{"formula": "Ne (solid)", "source": "measured", "density [g/cm³]": 1.45}
{"formula": "Gd (hexagonal, 298 K)", "source": "measured", "density [g/cm³]": 7.888}